As measured, Au (at 589.3 nm) is found to have an extinction coefficient of 3.2.
SiO2 (amorphous, at 12500 nm, 298 K) was studied experimentally, and its extinction coefficient equals 0.343.
As measured, Sr (at 404.6 nm, in vacuum) is found to have an extinction coefficient of 1.28.
As measured, Sb2S3 (at 589 nm, stibnite, orange light, near D line, along a) is found to have an extinction coefficient of 0.817.
As measured, PbSe (at 10600 nm, 298 K) is found to have an extinction coefficient of 0.0013.
ZnSe (at 325 nm) was studied experimentally, and its extinction coefficient equals 0.53.
As measured, Sb (at 400 nm, in the basal plane) is found to have an extinction coefficient of 2.5258.
SiC (at 190 nm, 298 K) was studied experimentally, and its extinction coefficient equals 1.42.
Hf (at 124 nm, in the basal plane) was studied experimentally, and its extinction coefficient equals 1.21.
As measured, K (film, at 578 nm, evaporated) is found to have an extinction coefficient of 1.57.
Cu (at 440 nm) was studied experimentally, and its extinction coefficient equals 2.5565.
Sn (film, at 1500 nm, 293 K) was studied experimentally, and its extinction coefficient equals 8.67.
As measured, InP (at 413.3 nm) is found to have an extinction coefficient of 1.247.
Na (film, at 253.6 nm, vacuum deposited) was studied experimentally, and its extinction coefficient equals 0.621.
K (at 665 nm) was studied experimentally, and its extinction coefficient equals 1.77.
Ag (at 2000 nm) was studied experimentally, and its extinction coefficient equals 13.7.
As measured, Pt (film, at 700 nm) is found to have an extinction coefficient of 3.95.
As measured, MoSi2 (I4/mmm, at 400 nm, C11b, in the basal plane) is found to have an extinction coefficient of 3.062.
Cr (at 488 nm) was studied experimentally, and its extinction coefficient equals 4.42.
Cu (at 207 nm) was studied experimentally, and its extinction coefficient equals 1.59.
As measured, Cr (film, at 650 nm) is found to have an extinction coefficient of 4.265.
GaAs (at 800 nm) was studied experimentally, and its extinction coefficient equals 0.068.
As measured, CoSi2 (Fm-3m, film, at 2480 nm, fluorite, thin film grown by MBE) is found to have an extinction coefficient of 11.005.
Au (at 1000 nm) was studied experimentally, and its extinction coefficient equals 6.71.